composition & method & unit cell \\
\hline
Ho2(SO4)3(H2O)8 & experiment & a = 13.42 Å, b = 6.69 Å, c = 18.19 Å \\
AgHgSI (high-temperature modification, orthorhombic) & experiment & c = 7.071 Å \\
TaCr2 (Fd-3m, C15) & experiment & a = 6.985 Å \\
Tl1.94Ba2Ca2.06Cu3O10 (I4/mmm, Tl2223) & experiment & a = 3.85 Å, c = 35.88 Å \\
UCo (Ba) & experiment & a = 6.353 Å \\
NH4Al(SO4)2(H2O)12 (alum (H4_13)) & experiment & a = 12.17 Å \\
Cd4GeSe6 (monoclinic) & experiment & b = 7.407 Å \\
TbAl2 (Fd-3m, Cu2Mg type) & experiment & a = 7.867 Å \\
Al2O3 (γ, defect spinel) & experiment & a = 7.9 Å \\
Y0.5Pr0.5Ba2Cu3O7 (nominal oxygen content) & experiment & a = 3.84 Å, b = 3.895 Å, c = 11.675 Å \\
CeNiB4 (I4/mmm, 298 K) & experiment & a = 7.626 Å, c = 8.6 Å \\
Co17Y2 (P63/mmc, powder, Th2Ni17 type, not corrected for refraction, 40 K) & experiment & a = 8.329 Å, c = 8.119 Å \\